Experimental results

KCN (Fm-3m, NaCl structure) | experimental | density 1.548 g/cm³
AlTl(SO4)2(H2O)12 (alum, 293 K) | experimental | density 2.325 g/cm³
FeSi (P213) | experimental | density 6.18 g/cm³
Mg(NH4)(PO4)(H2O)6 (struvite, 298 K) | experimental | density 1.71 g/cm³
Ba0.9La0.1TiO3.05 (powder, perovskite, La-doped, cation-deficient) | experimental | density 5.97 g/cm³
Cs2Mg(MoO4)2(H2O)4 (P21/c) | experimental | density 3.366 g/cm³
FeCr2O4 (cubic, 298 K) | experimental | density 5 g/cm³
In (4.2 K) | experimental | density 7.28 g/cm³
Al2O3 (ceramic, α, indicative value) | experimental | density 3.9 g/cm³
Ti (alpha, commercially pure, 99.2 to 99.8% Ti) | experimental | density 4.51 g/cm³
Hg (rhombohedral, 220 K) | experimental | density 14.2 g/cm³
C (amorphous, film, diamond-like carbon, filtered arc, 100 V negative bias, 50% sp3) | experimental | density 2.75 g/cm³
CsEuSiS4 (orthorhombic, X-ray density) | experimental | density 3.856 g/cm³
Sc2O3 (cubic, 293 K) | experimental | density 3.86 g/cm³
Y2O3 (cubic, theoretical (X-ray) density) | experimental | density 5.03 g/cm³
Gd(NO3)3(H2O)6 (triclinic) | experimental | density 2.332 g/cm³